Reported measurements

In the laboratory, ZnCl2 shows a melting point of 312 °C.
In the laboratory, NaHSO4(H2O) shows a melting point of 58.5 °C.
According to lab measurements, Ac (cubic) has a melting point of 1051 °C.
In the laboratory, TiO2 shows a melting point of 1860 °C.